Measured properties

- GaPO4 (alpha-quartz type, 298 K): elastic constant C44 (lab-measured) 37.66 GPa
- CoO: elastic constant C44 (lab-measured) 80 GPa
- C (cubic, 298 K): elastic constant C44 (lab-measured) 577.4 GPa
- Ni2SiO4 (spinel, 298 K): elastic constant C44 (lab-measured) 106 GPa
- SrO (Fm-3m, rock salt): elastic constant C44 (lab-measured) 59 GPa
- Na (115 K): elastic constant C44 (lab-measured) 5.53 GPa
- NaAl(SO4)2(H2O)12 (298 K): elastic constant C44 (lab-measured) 7.7 GPa
- Rb (Im-3m, bcc, 298 K): elastic constant C44 (lab-measured) 1.7 GPa
- K2SO4 (orthorhombic, 293 K): elastic constant C44 (lab-measured) 19.5 GPa
- ZnSe (cubic, 293 K): elastic constant C44 (lab-measured) 44 GPa
- NaF (Fm-3m, rocksalt, low-temperature limit): elastic constant C44 (lab-measured) 28.8 GPa
- KI (Fm-3m, NaCl structure, adiabatic, 298 K): elastic constant C44 (lab-measured) 3.7 GPa
- CsCl (Pm-3m, CsCl type, 298 K): elastic constant C44 (lab-measured) 8.04 GPa
- Mg (P63/mmc, hcp, adiabatic, 298 K): elastic constant C44 (lab-measured) 16.32 GPa
- TlBr (cubic, 293 K): elastic constant C44 (lab-measured) 7.56 GPa
- Co: elastic constant C44 (lab-measured) 75.3 GPa
- CsBr (220 K): elastic constant C44 (lab-measured) 8.09 GPa
- BeO (P63mc, wurtzite (bromellite)): elastic constant C44 (lab-measured) 152 GPa
- Al2SiO5 (andalusite): elastic constant C44 (lab-measured) 99.5 GPa
- MnS (Fm-3m, NaCl structure): elastic constant C44 (lab-measured) 52 GPa
- TiB2: elastic constant C44 (lab-measured) 260 GPa
- Mg2Ca (P63/mmc): elastic constant C44 (lab-measured) 19.2 GPa
- C (Fd-3m, diamond, 296 K): elastic constant C44 (lab-measured) 576.6 GPa
- MgCu2 (Fd-3m): elastic constant C44 (lab-measured) 42.3 GPa